As measured, SiC (P63mc, (0001) face, 4H, n-type, contact annealed at 400 C, with Ti) is found to have a Schottky barrier for electrons of 1.21 eV.
Si ((111) face, type-B epitaxial interface, thick (700-1000 A) silicide, flat-band, with NiSi2) was studied experimentally, and its Schottky barrier for electrons equals 0.78 eV.
As measured, Si ((100) face, n-type Si, polycrystalline silicide, with ReSi2) is found to have a Schottky barrier for electrons of 0.68 eV.
As measured, InP ((110) face, n-type, clean UHV-cleaved surface, with Ni) is found to have a Schottky barrier for electrons of 0.32 eV.
As measured, GaP (n-type, with Pt, 300 K) is found to have a Schottky barrier for electrons of 1.45 eV.
GaAs (n-type, highest reported value, with Fe, 300 K) was studied experimentally, and its Schottky barrier for electrons equals 0.84 eV.
As measured, ZnS (vacuum cleaved, with Pt, 300 K) is found to have a Schottky barrier for electrons of 1.84 eV.
SiC (P63mc, (0001) face, 4H, as deposited, with Ni) was studied experimentally, and its Schottky barrier for electrons equals 1.4 eV.